Ag (extrapolated to 0 K, calorimetric, 0 K) | experimental | Debye temperature 225 K
Ge (low temperature limit) | experimental | Debye temperature 374 K
Au (polycrystal, from polycrystalline elastic constants, isotropic averaging, elastic) | experimental | Debye temperature 166 K
Fe0.25Sc0.75 (amorphous, film, Fe-projected, from Lamb-Mössbauer f-factor at room temperature, 298 K) | experimental | Debye temperature 276 K